## Mn3Sn (hexagonal, non-collinear 120 degree antichiral)
Lab-measured results
magnetic order: antiferromagnetic

## Sr0.2Ca0.8Co2P2 (powder, probably incommensurate, tentative assignment, 2 K)
Lab-measured results
magnetic order: antiferromagnetic

## PbFe0.5Ta0.5O3 (perovskite, G-type)
Lab-measured results
magnetic order: antiferromagnetic

## Mn3Pt (Pm-3m, Cu3Au type, triangular non-collinear, below 365 K)
Lab-measured results
magnetic order: antiferromagnetic

## CeNi2Sn2 (below 1.8 K, moments in ab plane)
Lab-measured results
magnetic order: antiferromagnetic

## Fe3F8(H2O)2 (C2/m, with parasitic ferromagnetism)
Lab-measured results
magnetic order: antiferromagnetic

## Yb14MnBi11 (I41/acd, powder, Ca14AlSb11 type)
Lab-measured results
magnetic order: ferromagnetic

## La0.1Bi0.9MnO3 (film, 2 nm thick film, 10 K)
Lab-measured results
magnetic order: ferromagnetic

## HoMo6S8 (Chevrel phase, rhombohedral)
Lab-measured results
magnetic order: ferromagnetic

## YbMo6S8 (Chevrel phase, order of the Yb3+ ions, mixed Yb2+/Yb3+ compound)
Lab-measured results
magnetic order: antiferromagnetic

## U(Sn0.3Pb0.7)3
Lab-measured results
magnetic order: antiferromagnetic

## MnF2 (P42/mnm, rutile, spins along c)
Lab-measured results
magnetic order: antiferromagnetic

## Fe2O3 (R-3c, hematite, weakly ferromagnetic between Morin temperature 263 K and Neel temperature)
Lab-measured results
magnetic order: antiferromagnetic

## V2O3 (0 K)
Lab-measured results
magnetic order: antiferromagnetic

## Rb0.82Mn(Fe(CN)6)0.94(H2O)
Lab-measured results
magnetic order: ferromagnetic

## La0.7Sr0.3CoO3 (perovskite)
Lab-measured results
magnetic order: ferromagnetic

## MnBi2Te4 (R-3m, ferromagnetic layers coupled antiferromagnetically)
Lab-measured results
magnetic order: antiferromagnetic

## HoNiSi2 (Cmcm, CeNiSi2 type)
Lab-measured results
magnetic order: antiferromagnetic

## NdCo2B2
Lab-measured results
magnetic order: ferromagnetic

## Fe0.715Ni0.285 (fcc)
Lab-measured results
magnetic order: ferromagnetic

## Fe2O3 (hematite (α), below Morin transition; slightly canted at room temperature)
Lab-measured results
magnetic order: antiferromagnetic

## Ni(ReO4)2 (powder)
Lab-measured results
magnetic order: ferromagnetic

## DyBa2Cu3O7 (rare-earth sublattice, superconducting, slightly oxygen-deficient)
Lab-measured results
magnetic order: antiferromagnetic

## NiF2 (canted, weak ferromagnetism)
Lab-measured results
magnetic order: antiferromagnetic